Measured properties

Experiment gives MoOF4 a formation enthalpy of -1377 kJ/mol. Experiment gives K2S2O8 (P-1, triclinic, 298 K) a formation enthalpy of -1918 kJ/mol. Experiment gives Sn (gray, relative to white tin, 298 K) a formation enthalpy of -2 kJ/mol. Experiment gives ZrSi2 a formation enthalpy of -162 kJ/mol.